Measured properties

[measured] C (film, graphene, wafer-scale epitaxial graphene on Si face of SiC, grown in argon, in the basal plane, 300 K): electron mobility = 930 cm²/(V s)
[measured] GaAs (7e+16 carriers per cm³, n-type, undoped, 300 K): electron mobility = 4200 cm²/(V s)
[measured] Si (Fd-3m, diamond, high purity, Hall, 300 K): electron mobility = 1900 cm²/(V s)